Laboratory data

## NaNb6O15F (orthorhombic)
Experimental results
unit cell: a = 3.949 Å, b = 10.192 Å, c = 14.721 Å

## TiN (film, from out-of-plane XRD, MBE film on Al2O3(0001), along [111])
Experimental results
unit cell: a = 4.24 Å